Measurements on PbTi0.4606Zr0.5194Cd0.01W0.01O3 (ceramic, poled) yield a piezoelectric coefficient d33 of 180 pC/N.